Laboratory data

| formula | melting point [°C], measured |
|---|---|
| Be (Im-3m, β bcc) | 1290 |
| HfC0.9 | 3820 |
| CdTe (ZnS type) | 1091 |
| Bi12SiO20 (I23) | 895 |